Experimental results

compound, source, reflectance [%]
"NiSbS (P213, at 400 nm, ullmannite)", lab-measured, 52
Li (at 413 nm), lab-measured, 71.5
"Co0.5Fe0.5AsS (at 546 nm, glaucodot, R2 orientation, in air)", lab-measured, 51.1
"FeAl2O4 (Fd-3m, at 470 nm, hercynite)", lab-measured, 8.2